Values from experiment

Measurements on TeO2 (paratellurite, clamped (constant strain), in the basal plane) yield a static permittivity of 23.

Measurements on CaCO3 (R-3c, calcite, field parallel to cleavage, 100 Hz to 10 MHz) yield a static permittivity of 7.6.

Measurements on LiTaO3 (congruent Li/Ta=0.946, at 1-50 kHz, along c) yield a static permittivity of 41.

By experiment, one obtains for AlN (low frequency) a static permittivity of 8.5.

Measurements on MgGa2O4 (Fd-3m, ceramic, spinel, maximum value among ceramics) yield a static permittivity of 9.3.

By experiment, one obtains for Ca0.3Li0.2Nd0.3Dy0.1TiO3 (ceramic, at microwave frequency) a static permittivity of 98.

Measurements on BaLa3Ti2NbO12 (ceramic, microwave frequency) yield a static permittivity of 42.

Measurements on KH2AsO4 (unclamped (constant stress), in the basal plane) yield a static permittivity of 54.

By experiment, one obtains for HgS (cinnabar, unclamped, along c) a static permittivity of 26.

Measurements on SnSe2 (in the basal plane) yield a static permittivity of 23.

Measurements on Nd0.52Ca0.48Co0.26Ti0.74O3 (ceramic, microwave frequency) yield a static permittivity of 43.

Measurements on BeO (ceramic, 99.5% purity, 300 K) yield a static permittivity of 6.9.

By experiment, one obtains for Ca5Ta2Ti0.7Zr0.3O12 (ceramic, at 4.4 GHz) a static permittivity of 36.

By experiment, one obtains for NaNO2 (at 500 kHz, along c, 298 K) a static permittivity of 5.

By experiment, one obtains for BeO (ceramic, 293 K) a static permittivity of 5.6.

Measurements on KCl (Fm-3m, NaCl type) yield a static permittivity of 4.8.

Measurements on Mg2SiO4 (Pnma, ceramic, forsterite, at microwave frequency) yield a static permittivity of 6.8.

By experiment, one obtains for Pb0.4Ca0.6Fe0.475Nb0.475Sn0.05O3 (ceramic, at microwave frequency) a static permittivity of 81.

By experiment, one obtains for PbTiO3 (film, perovskite, RF magnetron sputtered, 1-4 um thick) a static permittivity of 97.

By experiment, one obtains for Al18B4O33 a static permittivity of 5.6.

Measurements on Pb(Mg0.3333Nb0.6667)0.70Ti0.30O3 (along [001] poling axis, constant stress, multidomain, along [001], 298 K) yield a static permittivity of 7800.

Measurements on Ba3.6Sr0.9Nd9Ti18O54 (ceramic, microwave frequency) yield a static permittivity of 87.

Measurements on PbSe (1e+17 carriers per cm³, bulk n-type, oscillator fit, 298 K) yield a static permittivity of 203.

By experiment, one obtains for LiTaO3 (along c) a static permittivity of 43.

By experiment, one obtains for Li3(Mg0.95Ca0.05)2NbO6 (ceramic, microwave frequency) a static permittivity of 16.

Measurements on Na0.5K0.5NbO3 (ceramic) yield a static permittivity of 496.

Measurements on PbZr0.44Ti0.56O3 (film, sol-gel film on Pt) yield a static permittivity of 1000.

Measurements on BaO (298 K) yield a static permittivity of 34.

Measurements on CaTiO3 (approximate value, 293 K) yield a static permittivity of 165.

Measurements on (PbMg0.3333Nb0.6667O3)0.71(PbTiO3)0.29 (poled, free (constant stress), in the basal plane) yield a static permittivity of 1560.

Measurements on CaCO3 (at 94 GHz, along c, 298 K) yield a static permittivity of 8.3.

By experiment, one obtains for KSr2Nb5O15 (tetragonal, small-signal, along a, 298 K) a static permittivity of 1200.